Laboratory data

## Ti3SiC2 (along c)
Experimental results
linear thermal expansion coefficient: 9.3 10⁻⁶/K

## Y2O3 (ceramic, 298 to 773 K)
Experimental results
linear thermal expansion coefficient: 7.6 10⁻⁶/K

## Na (200 K)
Experimental results
linear thermal expansion coefficient: 65 10⁻⁶/K

## SiC (along c, 298 K)
Experimental results
linear thermal expansion coefficient: 3.2 10⁻⁶/K

## Ti (100 K)
Experimental results
linear thermal expansion coefficient: 4.5 10⁻⁶/K

## CaTiO3
Experimental results
linear thermal expansion coefficient: 11 10⁻⁶/K

## La2CaB10O19 (along c)
Experimental results
linear thermal expansion coefficient: 2.3 10⁻⁶/K

## Pd (annealed)
Experimental results
linear thermal expansion coefficient: 12 10⁻⁶/K

## Ca (α, 153 to 173 K)
Experimental results
linear thermal expansion coefficient: 19 10⁻⁶/K

## KMg3(Si3Al)O10F2 (fluor-phlogopite, mean below 400 °C, along a)
Experimental results
linear thermal expansion coefficient: 9.2 10⁻⁶/K

## ZnS (CVD)
Experimental results
linear thermal expansion coefficient: 7 10⁻⁶/K

## TiO2 (polycrystal, 298 to 1273 K)
Experimental results
linear thermal expansion coefficient: 8.8 10⁻⁶/K

## Cd (273 to 373 K)
Experimental results
linear thermal expansion coefficient: 29 10⁻⁶/K

## NbC (mean value)
Experimental results
linear thermal expansion coefficient: 7.8 10⁻⁶/K

## Y2W3O12 (film, orthorhombic, polycrystalline film on quartz substrate, along b, 373 to 873 K)
Experimental results
linear thermal expansion coefficient: -5 10⁻⁶/K

## V2GeC (along c)
Experimental results
linear thermal expansion coefficient: 16 10⁻⁶/K

## Be (293 to 973 K)
Experimental results
linear thermal expansion coefficient: 18 10⁻⁶/K

## MgSiO3 (enstatite, 373 to 473 K)
Experimental results
linear thermal expansion coefficient: 7.8 10⁻⁶/K

## Co (P63/mmc, hcp, 293 K)
Experimental results
linear thermal expansion coefficient: 14 10⁻⁶/K

## La0.18Y1.82O3 (273 to 500 K)
Experimental results
linear thermal expansion coefficient: 6.9 10⁻⁶/K

## Ge (300 K)
Experimental results
linear thermal expansion coefficient: 5.8 10⁻⁶/K

## TlAlSiO4 (powder, ABW, Pc21n axis setting, along a, 298 to 1273 K)
Experimental results
linear thermal expansion coefficient: -8.5 10⁻⁶/K

## Be
Experimental results
linear thermal expansion coefficient: 11 10⁻⁶/K

## Zr0.92Y0.16O2.08 (Fm-3m, ceramic, cubic, fully stabilised zirconia, typical value)
Experimental results
linear thermal expansion coefficient: 11 10⁻⁶/K